Reported measurements

formula & method & density [g/cm³] \\
\hline
Li5Sn2 (R-3m, rhombohedral, directly measured density) & experiment & 3.5 \\
Ge (high-density tetragonal, obtained at above 120 kbar) & experiment & 5.88 \\
Cu (hard-drawn wire, average specific gravity) & experiment & 8.94 \\
Ba(NO2)2(H2O) & experiment & 3.179 \\